formula, source, band gap [eV]
"C (Fd-3m, diamond, CVD diamond)", experimental, 5.5